CoAs3 (D0_2) | lab-measured | unit cell a = 8.21 Å
NpO2 (cubic) | lab-measured | unit cell a = 5.44 Å
K2Mo6Te6 (P63/m) | lab-measured | unit cell a = 9.6 Å
Ni2(OH)3Cl (P-3m1, α, C6 type) | lab-measured | unit cell c = 5.36 Å
YbCrO3 (orthorhombic) | lab-measured | unit cell a = 5.2 Å, b = 5.51 Å, c = 7.49 Å
CsMgF3 (R-3m, 9R) | lab-measured | unit cell a = 6.16 Å, c = 22.13 Å
Ca4Bi6O13 (C2mm setting) | lab-measured | unit cell a = 5.94 Å, b = 17.36 Å, c = 7.21 Å
CrCl3 (AlCl3 type) | lab-measured | unit cell a = 5.95 Å
LiTiPO4F (triclinic) | lab-measured | unit cell a = 5.2 Å, b = 5.31 Å, c = 7.24 Å
NbOCl3 (P42/mnm, tetragonal) | lab-measured | unit cell a = 10.87 Å, c = 3.96 Å
Cu2(OH)3Cl (atacamite) | lab-measured | unit cell a = 6.02 Å, b = 9.15 Å, c = 6.85 Å
Tb (hex) | lab-measured | unit cell a = 3.6 Å
Dy0.6Ho0.4Al2 | lab-measured | unit cell a = 7.82 Å
Ti0.987W0.013 (P63/mmc, α′ martensite (hexagonal), metastable, quenched) | lab-measured | unit cell c = 4.72 Å
CoU3O10 (powder, hexagonal, probably subcell) | lab-measured | unit cell a = 3.79 Å, c = 4.08 Å
LiNi0.5Mn1.5O4 (Fd-3m, spinel) | lab-measured | unit cell a = 8.17 Å